Reported measurements

## B2O3 (enthalpy term of linear free energy of melting)
Measured results
heat of fusion: 24.06 kJ/mol

## Se
Measured results
heat of fusion: 6.28 kJ/mol

## CrBr2
Measured results
heat of fusion: 45 kJ/mol

## B2O3 (hexagonal)
Measured results
heat of fusion: 24.1 kJ/mol

## Ni
Measured results
heat of fusion: 17.43 kJ/mol

## La
Measured results
heat of fusion: 6.2 kJ/mol

## KF
Measured results
heat of fusion: 28.6 kJ/mol

## Cd
Measured results
heat of fusion: 6.402 kJ/mol

## Li2BeF4 (R-3, phenacite type, corrected for premelting)
Measured results
heat of fusion: 43.995 kJ/mol

## Ag2Te
Measured results
heat of fusion: 8.6 kJ/mol

## Re2O7
Measured results
heat of fusion: 64.18 kJ/mol

## SO3 (α)
Measured results
heat of fusion: 25.48 kJ/mol

## SnCl2
Measured results
heat of fusion: 12.8 kJ/mol

## Ni (fcc)
Measured results
heat of fusion: 17.47 kJ/mol

## Li2SiO3 (orthorhombic)
Measured results
heat of fusion: 30.12 kJ/mol

## GaBr3
Measured results
heat of fusion: 11.7 kJ/mol